Reported measurements

When PbNb2O6 (ceramic, piezoelectric ceramic) is measured, the Young's modulus is 47 GPa.
When MoSi2 (298 K) is measured, the Young's modulus is 400 GPa.
Researchers measured Sr (fcc) and found that its Young's modulus is 13.6 GPa.
When Ge (diamond structure, along [110], 298 K) is measured, the Young's modulus is 137 GPa.
Researchers measured Al2O3 and found that its Young's modulus is 371 GPa.
When Si3N4 (amorphous, film, plasma-CVD film, Poisson's ratio 0.25 assumed) is measured, the Young's modulus is 210 GPa.
Researchers measured InP (F-43m, zincblende, derived from measured elastic constants, along [011], 300 K) and found that its Young's modulus is 93.03 GPa.
Researchers measured InSb (I, along [111], 300 K) and found that its Young's modulus is 74.2 GPa.